Values from experiment

Experiment gives Fe (800 K) a thermal conductivity of 43 W/(m K).

Experiment gives Yb (300 K) a thermal conductivity of 36 W/(m K).

Experiments find that Bi2Te2.925Se0.075 (lattice part, n-type, in the basal plane, 298 K) has a thermal conductivity of 1.27 W/(m K).

Experiment gives Cd (293 K) a thermal conductivity of 92.1 W/(m K).

Experiments find that Ta (973 K) has a thermal conductivity of 60 W/(m K).

Experiment gives Ti0.5Zr0.5NiSn (F-43m, half-Heusler, 298 K) a thermal conductivity of 4.9 W/(m K).

Experiments find that Cu (annealed, 310 K) has a thermal conductivity of 382 W/(m K).

Experiments find that C (monolayer, graphene, 350 K) has a thermal conductivity of 2500 W/(m K).

Experiments find that SiC (ceramic, α, sintered, 673 K) has a thermal conductivity of 61.5 W/(m K).

Experiment gives Na0.46Ca0.54Al1.54Si2.46O8 (labradorite, 298 K) a thermal conductivity of 1.53 W/(m K).

Experiments find that Ge (77 K) has a thermal conductivity of 300 W/(m K).

Experiment gives MgO (ceramic, 298 K) a thermal conductivity of 38 W/(m K).

Experiment gives NaCl (cubic, 500 K) a thermal conductivity of 4 W/(m K).

Experiments find that Ho (polycrystal, 173.2 K) has a thermal conductivity of 14 W/(m K).

Experiment gives ThS (573 K) a thermal conductivity of 37.3 W/(m K).

Experiment gives Al2O3 (ceramic, 99.5 wt% commercial sintered alumina, specific density 3.89, 373 K) a thermal conductivity of 25.9 W/(m K).

Experiments find that B4C (293 K) has a thermal conductivity of 27.2 W/(m K).

Experiments find that ZnO (P63mc, wurtzite, Zn-terminated face of c-oriented crystal, as grown, 298 K) has a thermal conductivity of 100 W/(m K).

Experiments find that Nb (1000 K) has a thermal conductivity of 61.2 W/(m K).

Experiments find that UN (298 K) has a thermal conductivity of 14.6 W/(m K).

Experiments find that Al2O3 (ceramic) has a thermal conductivity of 16 W/(m K).

Experiment gives Zn4Sb3 (298 K) a thermal conductivity of 0.9 W/(m K).

Experiment gives BeO (ceramic, 2% porosity, 800 K) a thermal conductivity of 70 W/(m K).

Experiment gives InP (cubic, 300 K) a thermal conductivity of 68 W/(m K).